Table 8. Bandgap of some solids
Material	Eg (eV)
Al₂Te₃	2.5
SrAl₁₂O₁₉	7.6
AlP	2.45
Am	0